[experimental] Si (diamond structure, indirect): band gap = 1.17 eV
[experimental] CaS (indirect): band gap = 4.4 eV
[experimental] SnO2 (rutile): band gap = 3.6 eV
[experimental] GaSe (298 K): band gap = 2.02 eV
[experimental] InP (F-43m, zincblende, approximate value): band gap = 1.27 eV
[experimental] GaAs (film, direct, PL peak energy, buffer layer, photoluminescence, 77 K): band gap = 1.51 eV
[experimental] CuCl (4.2 K): band gap = 3.43 eV
[experimental] Mg2Ge (Fm-3m, CaF2 type, indirect, optical): band gap = 0.57 eV
[experimental] InSb (F-43m, zinc blende, conduction band minimum at Gamma, 300 K): band gap = 0.18 eV
[experimental] CdS (powder, precipitated from aqueous solution): band gap = 2.4 eV
[experimental] Cd0.9Zn0.1Te (approximate value): band gap = 1.6 eV
[experimental] ZnS (film, electrodeposited n-type film, photocurrent spectroscopy): band gap = 3.6 eV
[experimental] AgGaS2 (I-42d, chalcopyrite, direct, 77 K): band gap = 2.73 eV
[experimental] Al2O3 (R-3c, corundum): band gap = 8.8 eV
[experimental] Cu2O (cubic, direct, 0 K): band gap = 2.17 eV
[experimental] CsGeI3 (perovskite): band gap = 1.6 eV